Values from experiment

Na2Cu(SO4)2(H2O)2 (kroehnkite) | experimental | density 2.9 g/cm³
(NH4)2Fe(SO4)2(H2O)6 (monoclinic, 293 K) | experimental | density 1.9 g/cm³